Laboratory data

When Ba3MgTa2O9 (ceramic, perovskite, 1% Mn added, at 10.5 GHz) is measured, the static permittivity is 25. Researchers measured Ba3NiNb1.9Sb0.1O9 (ceramic, at 5 GHz) and found that its static permittivity is 26.5. When Pb0.63Ca0.37ZrO3 (ceramic, at 2.8 GHz) is measured, the static permittivity is 110. When K0.9Ba0.1Ga1.1Ge2.9O8 (P21/c, ceramic, P21/a, at ~13 GHz, 97% dense, 0.1 wt% H3BO3 sintering aid) is measured, the static permittivity is 5.6. Researchers measured LiNbO3 (high frequency, clamped, in the basal plane) and found that its static permittivity is 43. When BaBi2Nb2O9 (ceramic, small-signal, approximate, 298 K) is measured, the static permittivity is 280. When Sb2O4 (Pna21, at about 2 MHz) is measured, the static permittivity is 10.1. Researchers measured TiO2 (film, evaporated film) and found that its static permittivity is 100. When FeCO3 (R-3c, siderite, older method, natural crystal, along c) is measured, the static permittivity is 6.8. Researchers measured AgF and found that its static permittivity is 10.6. Researchers measured Sr3MgTa2O9 (ceramic, perovskite, microwave, about 7 GHz) and found that its static permittivity is 22. When BaTiO3 (single domain, polar direction, along c, 298 K) is measured, the static permittivity is 160. When SrGeO3 (powder, perovskite, approximate, powdered compact, capacitance at 100 kHz, decompressed high-pressure phase) is measured, the static permittivity is 100. When SiO2 (α-quartz, clamped, constant strain, along c) is measured, the static permittivity is 4.628. When CuSbS2 (at 10 GHz, along chain axis, 295 K) is measured, the static permittivity is 100. Researchers measured Ca4.35Mg0.65Nb2TiO12 (ceramic, at 4.1 GHz) and found that its static permittivity is 41.